{"formula": "CaZn(CO3)2 (R-3, minrecordite, natural crystal, slightly Mg- and Fe-bearing)", "source": "experimental", "density [g/cm³]": 3.45}
{"formula": "Pb2U5O17(H2O)4 (curite)", "source": "experimental", "density [g/cm³]": 7.2}
{"formula": "Sb2S3 (specific gravity relative to water)", "source": "experimental", "density [g/cm³]": 4.752}
{"formula": "Na2SO4 (orthorhombic)", "source": "experimental", "density [g/cm³]": 2.663}
{"formula": "Tl2CO3 (monoclinic)", "source": "experimental", "density [g/cm³]": 7.16}
{"formula": "SrCdGeS4 (orthorhombic, calculated from lattice parameters)", "source": "experimental", "density [g/cm³]": 3.908}
{"formula": "BaTiSi3O9 (298 K)", "source": "experimental", "density [g/cm³]": 3.6}
{"formula": "Mn(NH4)2(PO3)4 (P21/c)", "source": "experimental", "density [g/cm³]": 2.39}